Measured properties

formula, source, transition pressure [GPa]
I (to metallic state), experimental, 16
"SiO2 (Pbcn, α-PbO2 type, to pyrite-type structure, approximate)", experimental, 260
"SnO2 (P42/mnm, rutile, to CaCl2 type, bulk material)", experimental, 12
"Fe (Im-3m, α, bcc, A2, to ε, hcp (A3))", experimental, 13
"ZrSiO4 (I41/amd, zircon, to reidite (scheelite structure), static compression, 298 K)", experimental, 23
"CdGa2Se4 (defect chalcopyrite, to rock-salt structure, loss of Raman signal)", experimental, 21
"NaClO4 (between phases I and II, 423 K)", experimental, 2.8
"Ti (P63/mmc, α (hcp), to ω phase (hexagonal, P6/mmm), under shock loading, high purity with 360 ppm oxygen)", experimental, 10
"HoSb (Fm-3m, NaCl type, to CsCl type, 298 K)", experimental, 22
"MgSiO3 (clinoenstatite, decomposes to β-Mg2SiO4 + stishovite, 1673 K)", experimental, 16
"Ge (simple hexagonal, to dhcp, on pressure increase, 298 K)", experimental, 102
"Bi (Bi-II, to Bi-III, incommensurate)", experimental, 2.8
"GaN (P63mc, wurtzite, to rock-salt)", experimental, 37
"PbTiO3 (tetragonal, to cubic perovskite, second order, 298 K)", experimental, 11
"CuAlS2 (I-42d, chalcopyrite, to disordered NaCl, 300 K)", experimental, 15
"S (to S-IV, 300 K)", experimental, 103